Values from experiment

In the laboratory, YFe0.25Cr0.75O3 (powder, orthorhombic perovskite) shows a Néel temperature of 153 K.
According to lab measurements, ZnCr2O4 (Fd-3m, spinel, bulk) has a Néel temperature of 12 K.
According to lab measurements, Tb3Ga5O12 (Ia-3d, powder, garnet) has a Néel temperature of 0.24 K.
According to lab measurements, TbMn2O5 (Pbam, Mn sublattice, onset of incommensurate order) has a Néel temperature of 42 K.
In the laboratory, Cu(NH3)4SO4(H2O) shows a Néel temperature of 0.43 K.
In the laboratory, MnBi2Te4 (approximate) shows a Néel temperature of 25 K.
According to lab measurements, NH4MnF3 has a Néel temperature of 75 K.
In the laboratory, Cr (film, 50 nm epitaxial film on MgO, samples 1 and 2) shows a Néel temperature of 288 K.
According to lab measurements, KMnF4(H2O) has a Néel temperature of 8.3 K.
In the laboratory, EuTe shows a Néel temperature of 9.8 K.
According to lab measurements, USb2 has a Néel temperature of 206 K.
According to lab measurements, Ho2NiB10 (Pbam, metamagnetic) has a Néel temperature of 11 K.